Measured properties

[measured] InP (F-43m, zincblende, 300 K): electron mobility = 5900 cm²/(V s)
[measured] SiC (6H, along c): electron mobility = 50 cm²/(V s)
[measured] CdS (P63mc, wurtzite, 300 K): electron mobility = 210 cm²/(V s)
[measured] Si (approximate, impurity concentration 1e16 cm-3, 300 K): electron mobility = 1400 cm²/(V s)